Reported measurements

Na4C60 (body-centred monoclinic polymer) | experimental | monoclinic angle β 96 °
LuP5O14 (type II) | experimental | monoclinic angle β 91 °
Y4Si2O7N2 (J-phase, YAM type, monoclinic) | experimental | monoclinic angle β 111 °
Na2Ti6O13 | experimental | monoclinic angle β 99 °
CaSO4(H2O)0.5 (bassanite) | experimental | monoclinic angle β 133 °
Pb2CoTeO6 (polycrystal, monoclinic (125-210 K), 175 K) | experimental | monoclinic angle β 90 °
CuPb2(AsO4)(SO4)(OH) (arsentsumebite, setting with a > c) | experimental | monoclinic angle β 113 °
ClF2AsF6 (monoclinic) | experimental | monoclinic angle β 113 °
Na9(SO4)4(IO3) (hectorfloresite) | experimental | monoclinic angle β 109 °
K4(UO2)(CO3)3 (agricolaite) | experimental | monoclinic angle β 95 °
KClO3 (monoclinic) | experimental | monoclinic angle β 110 °
CaMgSi2O6 (diopside) | experimental | monoclinic angle β 106 °
Ga2S3 (α, monoclinic, ordered) | experimental | monoclinic angle β 121 °
NiCl2(H2O)6 (nickelbischofite, I2/m setting) | experimental | monoclinic angle β 97 °
Pb7Sb8S19 (heteromorphite) | experimental | monoclinic angle β 91 °
ZnFe2(AsO4)2(OH)2(H2O)4 (ojuelaite) | experimental | monoclinic angle β 94 °
CoAl2F8(H2O)2 (Fe3F8(H2O)2 type) | experimental | monoclinic angle β 118 °
Dy3Fe27.4Cr1.6 (Nd3(Fe,Ti)29 type) | experimental | monoclinic angle β 97 °
CrNH4HP3O10 (α) | experimental | monoclinic angle β 120 °
Pb3SiAl10O20 (I2/m setting) | experimental | monoclinic angle β 90 °
CeNH4P4O12 (monoclinic, PrNH4P4O12 type) | experimental | monoclinic angle β 110 °
Rb6AlSb3 (monoclinic) | experimental | monoclinic angle β 101 °
HoKP4O12 (monoclinic, PrNH4P4O12 type) | experimental | monoclinic angle β 113 °
Te(SeO3)O | experimental | monoclinic angle β 91 °